Laboratory data

Experiment gives La0.57Co4Sb10.1Ge2.38 (Im-3, powder, filled skutterudite) a unit cell of a = 8.95 Å.
Experiment gives K2NaPdF6 (Fm-3m, cubic, high-temperature form, above about 318 K) a unit cell of a = 8.4 Å.
Experiment gives K2S2 (P-62m, Na2O2 type) a unit cell of a = 8.49 Å, c = 5.84 Å.
Experiment gives Ba0.7Sr0.3TiO3 (P4mm, ceramic, tetragonal perovskite) a unit cell of a = 3.974 Å, c = 3.988 Å.
Experiments find that In2Mo6Se6 (P63/m) has a unit cell of c = 4.491 Å.
Experiments find that Mg(PO3)2 has a unit cell of a = 9.661 Å, b = 8.835 Å, c = 4.977 Å.
Experiment gives Ti3Hg (cubic) a unit cell of a = 5.192 Å.
Experiment gives Na2PrO3 (Fm-3m, rock salt) a unit cell of a = 4.85 Å.
Experiments find that Bi19S27I3 (P63, hexagonal) has a unit cell of a = 15.63 Å, c = 4.02 Å.
Experiment gives KNiF3 (perovskite type) a unit cell of a = 4.012 Å.
Experiment gives Tl0.5Pb0.5Sr2CaCu2O7 (tetragonal) a unit cell of a = 3.802 Å, c = 12.107 Å.
Experiments find that IrGe4 (hexagonal) has a unit cell of a = 6.215 Å, c = 7.784 Å.
Experiments find that Mg2SnS4 (orthorhombic) has a unit cell of b = 7.52 Å.
Experiment gives Ge3SnSb2Te7 (cubic, quenched metastable high-temperature phase) a unit cell of a = 6.044 Å.
Experiment gives Os (hcp, 298 K) a unit cell of a = 2.733 Å, c = 4.319 Å.
Experiment gives V3Si a unit cell of a = 4.712 Å.
Experiments find that ZrSiO4 (I41/a, scheelite) has a unit cell of c = 10.511 Å.
Experiment gives EuPr2S4 (I-43d, Th3P4 type) a unit cell of a = 8.658 Å.
Experiment gives Mn3GaN0.4 (perovskite, 293 K) a unit cell of a = 3.854 Å.
Experiment gives Ni3Se2 (R32, α, heazlewoodite type) a unit cell of a = 6.03 Å.
Experiment gives NbO(NO3)3 (powder, tetragonal) a unit cell of c = 5.33 Å.
Experiments find that HgBa2CaCu2O6 (P4/mmm, HBCCO-1212, excess oxygen) has a unit cell of a = 3.85 Å, c = 12.66 Å.
Experiments find that Li0.3125La0.5625MoO4 (I41/a, powder, scheelite type) has a unit cell of a = 5.335 Å, c = 11.758 Å.
Experiments find that NbN (ε) has a unit cell of a = 2.96 Å.
Experiment gives Na2.7Ca3.4Mg0.2Al9.9Si26.4O72(H2O)24.5 (stilbite) a unit cell of a = 13.69 Å, b = 18.25 Å, c = 11.31 Å.
Experiments find that TmOI (P4/nmm, PbFCl type) has a unit cell of a = 3.895 Å, c = 9.184 Å.
Experiment gives VO2 (P42/mnm, rutile) a unit cell of a = 4.555 Å, c = 2.851 Å.
Experiment gives (UO2SO4)2(H2SO4)(H2O)5 a unit cell of a = 12.86 Å, b = 12.99 Å, c = 11.57 Å.
Experiments find that FeAs2 (loellingite, 298 K) has a unit cell of c = 2.881 Å.
Experiments find that Ti3SiC2 (P63/mmc) has a unit cell of a = 3.068 Å.
Experiments find that MoF3 (R-3c) has a unit cell of a = 5.212 Å, c = 14.407 Å.
Experiment gives ErSi (TlI type) a unit cell of a = 4.197 Å, b = 10.382 Å, c = 3.791 Å.